Measured properties

When HoTiO3 (along b) is measured, the Curie-Weiss temperature is 47.3 K.
Researchers measured EuNi2P2 and found that its Curie-Weiss temperature is -124 K.